By experiment, one obtains for Th2(OH)2(NO3)6(H2O)8 a monoclinic angle β of 102.63 °.